formula & method & Young's modulus [GPa] \\
\hline
BeO (ceramic, 293 K) & experiment & 314 \\